Zr (isothermal, 300 K) by measurement -> bulk modulus 94.7 GPa
MnO (Fm-3m, rock salt, isothermal, 303 K) by measurement -> bulk modulus 156 GPa
Au by measurement -> bulk modulus 185 GPa
Ca (Fm-3m, fcc) by measurement -> bulk modulus 18.4 GPa
C (Fd-3m, diamond, adiabatic, 149.3 K) by measurement -> bulk modulus 445.2 GPa
KCl0.402Br0.598 (adiabatic, 523 K) by measurement -> bulk modulus 14.72 GPa
Al (isothermal) by measurement -> bulk modulus 72.6 GPa
RbBr (Fm-3m, NaCl type) by measurement -> bulk modulus 13.8 GPa
SiO2 (α-quartz, adiabatic, isotropic average, 298 K) by measurement -> bulk modulus 37.8 GPa
MgSiO3 (perovskite) by measurement -> bulk modulus 263 GPa
Mg2SiO4 (isothermal, 1200 K) by measurement -> bulk modulus 106.9 GPa
IrSb3 (Birch fit below 10 GPa, B0' fixed at 6, 298 K) by measurement -> bulk modulus 105 GPa
YBa2Cu4O8 (124, 301 K) by measurement -> bulk modulus 112 GPa
NaCl (300 K) by measurement -> bulk modulus 23.7 GPa
Mo by measurement -> bulk modulus 272 GPa
Ni (Fm-3m, fcc, 298 K) by measurement -> bulk modulus 184 GPa